Laboratory data

Q: What Young's modulus has been measured for Si3N4 (ceramic, hot isostatically pressed, average of commercial grades)?
A: 310 GPa.

Task: give the experimental result for Re (P63/mmc, hcp, 293 K).
Answer: Young's modulus 460 GPa

Task: give the experimental result for AgCl (Fm-3m, rock salt, along [111]).
Answer: Young's modulus 20.6 GPa

Q: What Young's modulus has been measured for WC?
A: 717 GPa.

Task: give the experimental result for Si3N4 (ceramic, 293 K).
Answer: Young's modulus 314 GPa

Q: What Young's modulus has been measured for W (wire, 13 um diameter)?
A: 407 GPa.

Task: give the experimental result for Au (average value, isotropic, 298 K).
Answer: Young's modulus 80 GPa

Task: give the experimental result for VC.
Answer: Young's modulus 460 GPa

Task: give the experimental result for Ni (approximate, depends on sample preparation).
Answer: Young's modulus 207 GPa

Task: give the experimental result for BeO (polycrystal, 298 K).
Answer: Young's modulus 389.9 GPa

Task: give the experimental result for Si (film, polycrystalline silicon, approximate).
Answer: Young's modulus 160 GPa

Q: What Young's modulus has been measured for Cu (polycrystal, rolled)?
A: 105 GPa.